In the laboratory, KInSnSe4 (α, tetragonal) shows a band gap of 2.4 eV.
According to lab measurements, Sb2Se3 (Pnma, orthorhombic) has a band gap of 1.2 eV.
In the laboratory, ZnSiAs2 (chalcopyrite, pseudodirect, lowest interband transition A) shows a band gap of 1.74 eV.
According to lab measurements, AlAs (300 K) has a band gap of 2.17 eV.
In the laboratory, P (black phosphorus, direct, bulk, approximate) shows a band gap of 0.33 eV.
In the laboratory, CuGaSe2 (direct, 300 K) shows a band gap of 1.68 eV.
According to lab measurements, BeO (wurtzite) has a band gap of 10.6 eV.
According to lab measurements, ZnO has a band gap of 3.24 eV.
In the laboratory, PbTe (Fm-3m, rock-salt, approximate, 298 K) shows a band gap of 0.3 eV.
In the laboratory, Si (α) shows a band gap of 1.1 eV.
According to lab measurements, InAs (zero-Al end of LPE InAlAsSb series on InAs, 298 K) has a band gap of 0.36 eV.
According to lab measurements, Si (Fd-3m, diamond cubic, approximate, 298 K) has a band gap of 1.1 eV.
In the laboratory, Ga0.99In0.01As shows a band gap of 1.42 eV.
In the laboratory, Tl2O3 shows a band gap of 1.4 eV.
In the laboratory, Sn3N4 (Fd-3m, γ, spinel) shows a band gap of 1.55 eV.
According to lab measurements, C (C60 fullerite) has a band gap of 1.8 eV.
In the laboratory, ZnTe (approximate value) shows a band gap of 2.24 eV.
According to lab measurements, SiO2 (amorphous, film, approximate, at Si-SiO2 interface, electron photoemission) has a band gap of 9.0 eV.
In the laboratory, PbTe (cubic, direct, 300 K) shows a band gap of 0.32 eV.
According to lab measurements, TiO2 (I41/amd, anatase) has a band gap of 3.21 eV.
In the laboratory, Ga0.63Al0.37As (direct) shows a band gap of 1.92 eV.
According to lab measurements, ZnSnP2 (I-42d, ordered, direct, cation-ordered, photocurrent spectroscopy, 298 K) has a band gap of 1.53 eV.
According to lab measurements, ZnIn2Se4 has a band gap of 2.0 eV.
In the laboratory, Ca2SnO4 (Pbam) shows a band gap of 5.05 eV.